Values from experiment

Task: give the experimental result for Fe2O3 (α, in air, for Fe, 1223 to 1323 K).
Answer: diffusion prefactor D0 1300000 cm²/s

Q: What diffusion prefactor D0 has been measured for Ti (β, for O, 1180 to 1303 K)?
A: 0.45 cm²/s.

Q: What diffusion prefactor D0 has been measured for Ti (Im-3m, polycrystal, β, low-energy term of two-exponential fit, for Ti, 1173 to 1813 K)?
A: 0.00036 cm²/s.

Q: What diffusion prefactor D0 has been measured for NaCl (for Na, 860 to 1070 K)?
A: 77 cm²/s.

Task: give the experimental result for V0.005Zr0.995 (polycrystal, for V, 1166 to 1480 K).
Answer: diffusion prefactor D0 5.5e-05 cm²/s